compound	static permittivity (measured)
PbZr0.54Ti0.46O3 (film, perovskite, polycrystalline unoriented sputtered film, annealed)	800